Laboratory data

| composition | unit cell, measured |
|---|---|
| ZrO2 (monoclinic, 298 K) | a = 5.19 Å, c = 5.31 Å |
| Sc2O3 (Ia-3, D5_3 (bixbyite type)) | a = 9.79 Å |
| Rb2TeCl6 (Fm-3m, K2PtCl6 type (J1_1)) | a = 10.25 Å |
| Ti2AlNb (O, orthorhombic, approximate stoichiometry) | c = 4.67 Å |
| SiO2 (SSZ-24 (AFI zeolite), all-silica, calcined (template removed)) | c = 8.33 Å |
| PrOF (Fm-3m, cubic fluorite, slight fluorine excess) | a = 5.64 Å |
| FeAsS (arsenopyrite) | a = 5.76 Å, b = 5.68 Å, c = 5.77 Å |
| Ca2SiO4 (powder, α'H, 1523 K) | a = 6.87 Å, b = 5.6 Å, c = 9.56 Å |
| TiCo (Pm-3m, B2) | a = 2.99 Å |
| YBa2Cu2.94Fe0.06O6.89 (ceramic, 123, orthorhombic) | a = 3.85 Å, b = 3.89 Å, c = 11.68 Å |
| PbBi4Se0.7Te6.3 (trigonal, quenched from 500 C) | a = 4.38 Å, c = 23.9 Å |
| Li0.35MoO3 | a = 24.54 Å, b = 7.45 Å, c = 15.11 Å |
| Sr2GaMnO5 (brownmillerite, Ima2 setting) | a = 16.12 Å, b = 5.56 Å, c = 5.4 Å |
| Ca10(VO4)6(OH)2 (P63/m, apatite) | a = 9.74 Å |
| NaTa0.85Ir0.15O3 (powder, orthorhombic perovskite, Pbnm, composition from EDS) | a = 5.49 Å, b = 5.53 Å, c = 7.8 Å |
| Fe (Im-3m, bcc, high-purity iron, 293 K) | a = 2.87 Å |
| Ta (Im-3m, bcc) | a = 3.3 Å |
| MgVO3 (orthorhombic) | a = 5.29 Å, b = 10.02 Å, c = 5.24 Å |
| FeCr (P42/mnm, σ) | a = 8.79 Å, c = 4.56 Å |
| Rh50Al43Cu7 (Pm-3m, CsCl-type B2) | a = 2.97 Å |
| Ga7Rb (R-3m, hR16) | a = 6.6 Å, c = 28.56 Å |
| Na0.77CoO1.96 (O'3) | a = 4.89 Å, b = 2.87 Å, c = 5.77 Å |
| HgPt3O6 (powder, preliminary hexagonal subcell; true cell is larger, orthorhombic) | a = 7.25 Å, c = 5.16 Å |
| Gd (α, hcp) | a = 3.64 Å, c = 5.78 Å |